Measured properties

HfO2 (monoclinic, 2 kg load) | experimental | Vickers hardness 1050 kgf/mm²
Pd0.772Cu0.228 (soft condition) | experimental | Vickers hardness 100 kgf/mm²
Fe0.65Ni0.35 (polycrystal, annealed, 36% Ni by weight) | experimental | Vickers hardness 115 kgf/mm²
Fe62Cr12Mo8C18 (amorphous, 298 K) | experimental | Vickers hardness 900 kgf/mm²
CrB2 | experimental | Vickers hardness 2205 kgf/mm²
Si3N4 (ceramic, commercial hot-pressed, nil porosity) | experimental | Vickers hardness 1800 kgf/mm²
ZnSnP2 (chalcopyrite, microhardness, load 0.2-0.5 N) | experimental | Vickers hardness 680 kgf/mm²
ZrO2 (HV 30) | experimental | Vickers hardness 1300 kgf/mm²
WB (I41/amd, α, MoB type) | experimental | Vickers hardness 3700 kgf/mm²
ZrN | experimental | Vickers hardness 1568 kgf/mm²
TiC (fcc, HV0.05) | experimental | Vickers hardness 3100 kgf/mm²
Mo (polycrystal, high-voltage e-beam melted ingot; 30 ppm O, 0.4 ppm H) | experimental | Vickers hardness 151 kgf/mm²
Cu (microhardness HV0.02) | experimental | Vickers hardness 50 kgf/mm²
Cu3Sn (ε, refined primary grains in Cu-70%Sn alloy, 440 W ultrasound solidification, sample top) | experimental | Vickers hardness 465.6 kgf/mm²
Y3Ga5O12 (Ia-3d, (111) face, garnet, 0.5% Nd-doped) | experimental | Vickers hardness 1500 kgf/mm²
SiC (ceramic, sintered, 2.0 kg load) | experimental | Vickers hardness 2644 kgf/mm²
FeS2 (Pnnm, marcasite) | experimental | Vickers hardness 1600 kgf/mm²
Mo0.898Re0.102 (411 K) | experimental | Vickers hardness 179 kgf/mm²
V2O3 (R-3c, karelianite) | experimental | Vickers hardness 1790 kgf/mm²
Ir (as melted) | experimental | Vickers hardness 370 kgf/mm²
SiC (approximate value) | experimental | Vickers hardness 3500 kgf/mm²
Mg (polycrystal, microhardness, 98.5% purity, sintered and hot extruded) | experimental | Vickers hardness 37 kgf/mm²
Mo2C (approximate, bulk or coating) | experimental | Vickers hardness 1500 kgf/mm²
Si3N4 (ceramic, typical sintered body) | experimental | Vickers hardness 1700 kgf/mm²
TiO (873 K) | experimental | Vickers hardness 1000 kgf/mm²
Mo70Si20B10 (amorphous, melt-quenched ribbon, 100 g load) | experimental | Vickers hardness 1000 kgf/mm²
TaBe12 (2.5 kg load, 298 K) | experimental | Vickers hardness 720 kgf/mm²
CeB6 | experimental | Vickers hardness 3140 kgf/mm²
AuAgTe4 (sylvanite, natural mineral, 100 g load) | experimental | Vickers hardness 110 kgf/mm²
Al2SiO4F2 (topaz) | experimental | Vickers hardness 1330 kgf/mm²
TiC (film, wear-resistant coating) | experimental | Vickers hardness 3200 kgf/mm²
Np (polycrystal, 99.1% pure, cast) | experimental | Vickers hardness 355 kgf/mm²